| Material | $E_g$ (eV) |
|---|---|
| U₃F₁₂(H₂O) | 3.8 |
| uranium diboride (UB₂) | 0 |
| UPt₅ | 0 |
| UPt₄Ir | 0 |